FeSbS (gudmundite, B-centred pseudo-orthorhombic eight-molecule cell) by measurement -> monoclinic angle β 90 °
Ni50Mn34Al16 (14M martensite) by measurement -> monoclinic angle β 94 °
RhSbAs (CoSb2 type) by measurement -> monoclinic angle β 115 °
CaMgSi2O6 (diopside) by measurement -> monoclinic angle β 106 °
PbN2S2(NH3) (monoclinic) by measurement -> monoclinic angle β 95 °
(NH4)4PMo11MnO39 (powder, monoclinic) by measurement -> monoclinic angle β 98 °
Mg3(PO4)2(H2O)8 (bobierrite) by measurement -> monoclinic angle β 105 °
Ba2(VO2)(PO4)(HPO4)(H2O) by measurement -> monoclinic angle β 91 °
Na2Ga2As3 (monoclinic) by measurement -> monoclinic angle β 90 °
ScIr3B2 (ErIr3B2 type) by measurement -> monoclinic angle β 92 °
CuSmS2 (monoclinic, unique axis b) by measurement -> monoclinic angle β 98 °
KMg3AlSi3O10(OH)2 (phlogopite, 1M mica) by measurement -> monoclinic angle β 100 °
Pb2Cu(AsO4)(CrO4)(OH) (fornacite) by measurement -> monoclinic angle β 110 °
KAlSi3O8 (sanidine) by measurement -> monoclinic angle β 117 °
K6Al4Si8O25(H2O) (lithosite) by measurement -> monoclinic angle β 90 °
SrAl2O4 (monoclinic, stuffed tridymite type) by measurement -> monoclinic angle β 93 °
Mg3Si2O5(OH)4 (antigorite, subcell of modulated superstructure, natural sample) by measurement -> monoclinic angle β 91 °
SiAs (GaTe type) by measurement -> monoclinic angle β 106 °
KMg3AlSi3O10(OH)2 (phlogopite 1M, 298 K) by measurement -> monoclinic angle β 100 °
ZnAs2O4 (leiteite) by measurement -> monoclinic angle β 91 °
Na3AlTi3Si6O21(H2O)3 (vinogradovite) by measurement -> monoclinic angle β 101 °
MgSO4(H2O) (kieserite) by measurement -> monoclinic angle β 116 °
K3Nd(PO4)2 (monoclinic) by measurement -> monoclinic angle β 91 °
Ni50Mn35In15 (10M martensite) by measurement -> monoclinic angle β 89 °